Reported measurements

By experiment, one obtains for Yb2Si2O7 (powder, type C (monoclinic)) a unit cell of a = 6.789 Å, c = 4.681 Å.

By experiment, one obtains for U5Ni4Pt (Fd-3m, NaTl type) a unit cell of a = 6.361 Å.